Reported measurements

Researchers measured UO2 (1300 K) and found that its Young's modulus is 190 GPa.

When Fe84P16 (amorphous, at magnetic saturation) is measured, the Young's modulus is 118 GPa.

When Dy is measured, the Young's modulus is 63.1 GPa.

When Co (tension) is measured, the Young's modulus is 206.84 GPa.

Researchers measured Cd (P63/mmc, hcp) and found that its Young's modulus is 49.5 GPa.

Researchers measured Ti50Be40Zr10 (amorphous, metallic glass) and found that its Young's modulus is 108 GPa.

Researchers measured SiO2 (amorphous, continuous silica fibre, tensile, along fibre axis) and found that its Young's modulus is 69 GPa.

Researchers measured Ba2DyAlO5 (ceramic, monoclinic) and found that its Young's modulus is 116.5 GPa.

Researchers measured Mn (293 K) and found that its Young's modulus is 200 GPa.

Researchers measured V (Im-3m, bcc) and found that its Young's modulus is 125 GPa.

Researchers measured Ta (773 K) and found that its Young's modulus is 172 GPa.

Researchers measured Mo2C (hexagonal) and found that its Young's modulus is 544 GPa.

Researchers measured B4C (individual grain) and found that its Young's modulus is 500 GPa.

Researchers measured TaBe12 (tetragonal, 1644 K) and found that its Young's modulus is 96.5 GPa.

Researchers measured Bi and found that its Young's modulus is 31.3 GPa.

Researchers measured Sn (polycrystal, self annealed, fine grained, 298 K) and found that its Young's modulus is 44.3 GPa.

When Al (773 K) is measured, the Young's modulus is 50 GPa.

Researchers measured SiC (ceramic, dense, 298 K) and found that its Young's modulus is 469 GPa.

When C (polycrystal, graphite, pyrolytic graphite, typical value, in the basal plane, 298 K) is measured, the Young's modulus is 28 GPa.

Researchers measured Bi2S2.91Cl0.09 (polycrystal, orthorhombic, >90% dense, textured, 298 K) and found that its Young's modulus is 43.6 GPa.

When Al2O3 (ceramic, sintered, density 3.8 g/cm3) is measured, the Young's modulus is 350 GPa.

Researchers measured Ta (Im-3m, bcc, 773 K) and found that its Young's modulus is 172 GPa.

When Al2O3 (probably across crystal planes) is measured, the Young's modulus is 460 GPa.

When SiC (ceramic, engineering ceramic, density 3.1 g/cm3) is measured, the Young's modulus is 400 GPa.